Ba3Zn6(TeO6)(Si2O7)2
Band gap: 4.4 eV

Bi2Fe4O9
Band gap: 2.1 eV